Experimental results

Task: give the experimental result for Fe (from 1.5 to 20 K, calorimetric).
Answer: Debye temperature 465 K

Task: give the experimental result for Hf (P63/mmc, hcp, from specific heat between θ/2 and θ, calorimetric).
Answer: Debye temperature 210 K